UIr2 has a band gap of 0 eV. It is a metal.

What is the band gap of Ta3Ir? It has none, as it is a metal.